Experimental results

When I2 (at 50 kHz-10 MHz, along a, 298 K) is measured, the static permittivity is 6.
Researchers measured NdAlO3 (perovskite) and found that its static permittivity is 22.5.
When Zr0.8Sn0.2TiO4 (ceramic, microwave frequency, with 1 wt% ZnO and 0.8 wt% WO3 additives, sintered at 1330 C) is measured, the static permittivity is 38.3.
When NaAlSi2O6 (jadeite, 298 K) is measured, the static permittivity is 10.
When Bi6Ti5TeO22 (ceramic, microwave frequency) is measured, the static permittivity is 350.
When Al2O3 (alumina, approximate value, 298 K) is measured, the static permittivity is 8.8.
Researchers measured CaCO3 (aragonite, at radio frequency, along c) and found that its static permittivity is 7.55.
When C (Fd-3m, diamond, natural, type II) is measured, the static permittivity is 5.7.